- (NH4)Ga2Mn(PO4)3(H2O)2 (monoclinic): monoclinic angle β (measured) 108.54 °